According to lab measurements, CuO (C2/c, tenorite, shortest of two distances, for Cu-O) has a bond length of 1.951 Å. In the laboratory, BaAl2Si2O8 (celsian, shortest of nine Ba-O distances, for Ba-O) shows a bond length of 2.67 Å.